formula	Young's modulus (lab-measured) [GPa]
BN (ceramic, hexagonal, hot-pressed, parallel direction)	84
Hf (hexagonal, 298 K)	138
Ni (bulk pure nickel, nominal value)	200
Al6Si2O13 (ceramic, mullite, full density, 298 K)	229.9